[experimental] CuInTe2 (film, at 2480 nm, polycrystalline film, 300 K): refractive index = 2.71
[experimental] GaP (F-43m, sphalerite): refractive index = 3.2
[experimental] Zn2AsO4(OH) (at 589 nm, middle principal value): refractive index = 1.768
[experimental] Fe2O3 (Fd-3m, at 589 nm, maghemite (defect spinel)): refractive index = 2.65
[experimental] Dy(BrO3)3(H2O)9 (at 589 nm, least principal value): refractive index = 1.553
[experimental] TiO2 (I41/amd, at 589 nm, anatase, along c): refractive index = 2.4886
[experimental] MgCO3 (at 589 nm, trigonal, in the basal plane, 293 K): refractive index = 1.7
[experimental] LiInSe2 (at 500 nm, as-grown crystal, n_Z, greatest principal value): refractive index = 2.6035
[experimental] Na2ZrSi3O9(H2O)2 (at 589 nm, gaidonnayite): refractive index = 1.592
[experimental] NaAlSi3O8 (P-1, at 589 nm, albite, greatest principal value): refractive index = 1.5388
[experimental] CaMgAl(PO4)2(OH)(H2O)4 (Pcca, at 589 nm, overite, greatest principal value): refractive index = 1.58
[experimental] CuIO3(OH) (Pnma, at 589 nm, salesite, greatest principal value): refractive index = 2.075
[experimental] CaWO4 (at 589 nm, greatest principal value): refractive index = 1.9365
[experimental] Al2(PO4)(OH)3(H2O) (at 589 nm, senegalite, greatest principal value): refractive index = 1.587
[experimental] K3Rh(SO3)3(NH3)3(H2O)6 (at 589 nm, along c): refractive index = 1.563
[experimental] Pr(NO3)3(H2O)6 (at 589 nm, least principal value): refractive index = 1.476